Measured properties

LaNi5 (P6/mmm, CaCu5 type, calculated from unit cell) by measurement -> density 8.27 g/cm³
Al2O3 (ceramic, 99.9% pure, 298 K) by measurement -> density 3.98 g/cm³